Experimental results

According to lab measurements, Sb (trigonal, 298 K) has an elastic constant C14 of 22.1 GPa. In the laboratory, La3Ga5.5Nb0.5O14 (langanite) shows an elastic constant C14 of 14.85 GPa.